Laboratory data

formula	refractive index (experimental)
ZnS (at 632 nm, hexagonal, 298 K)	2.4
AgBr (printed as n_e)	2.25
Sb (at 630 nm)	3.17
Bi(BO2)3 (at 589 nm, middle principal value)	1.8111
H2O (P63/mmc, at 589 nm, ice Ih, in the basal plane)	1.309
NaK3FeCl6 (at 671 nm, rinneite, in the basal plane)	1.5836
Na2SrBa2Al4F20 (at 589 nm, bøgvadite, greatest principal value)	1.439
Pb4(SO4)(CO3)2(OH)2 (Pbca, at 589 nm, macphersonite, middle principal value)	2